Experimental results

[experimental] TiO2 (double donor, second ionization (+/2+), thermal ionization enthalpy, derived from V-doped and pure samples, for O vacancy): defect level below the conduction band = 92 kJ/mol